The band gap of SrPt3P is 0 eV, as it is metallic.

InPt3 has no band gap: it is a metal.